Values from experiment

When Li (450 K) is measured, the linear thermal expansion coefficient is 56 10⁻⁶/K. Researchers measured Zn (hcp, 273 to 373 K) and found that its linear thermal expansion coefficient is 31 10⁻⁶/K. When Al (commercial-purity 1060 aluminium) is measured, the linear thermal expansion coefficient is 24 10⁻⁶/K. When Al2O3 (ceramic, 873 K) is measured, the linear thermal expansion coefficient is 7.34 10⁻⁶/K. Researchers measured BaGdCo2O6 (double perovskite, oxygen-deficient (O6-delta), low-temperature range, 373 to 623 K) and found that its linear thermal expansion coefficient is 18 10⁻⁶/K. When Co (α, 473 K) is measured, the linear thermal expansion coefficient is 14.2 10⁻⁶/K. When Ti (hexagonal) is measured, the linear thermal expansion coefficient is 8.5 10⁻⁶/K. When (ZrO2)0.98(Y2O3)0.02 (ceramic, 2 mol% Y2O3) is measured, the linear thermal expansion coefficient is 10.1 10⁻⁶/K.